Reported measurements

Experiment gives Si3N4 (ceramic, HIP sintered) a Poisson's ratio of 0.29.

Experiments find that Pt (fcc, commercial purity) has a Poisson's ratio of 0.38.

Experiment gives MgAl2O4 (Fd-3m, polycrystal, spinel) a Poisson's ratio of 0.26.

Experiment gives Al2O3 (ceramic, engineering ceramic, density 3.8 g/cm3) a Poisson's ratio of 0.22.

Experiment gives SiC (ceramic, high-density) a Poisson's ratio of 0.16.

Experiments find that Ni (polycrystal, hard nickel, 298 K) has a Poisson's ratio of 0.31.

Experiment gives Al2O3 (sapphire) a Poisson's ratio of 0.234.

Experiments find that Fe3O4 has a Poisson's ratio of 0.27.